Measured properties

Q: What superconducting temperature has been measured for Ti0.985Fe0.015 (α^m (martensite), as-cast)?
A: 2.8 K.

Q: What superconducting temperature has been measured for CHf0.25Nb0.75 (Fm-3m, B1)?
A: 7 K.